Laboratory data

compound	linear thermal expansion coefficient (lab-measured) [10⁻⁶/K]
YVO4 (I41/amd, zircon, along a, 293 to 793 K)	3.7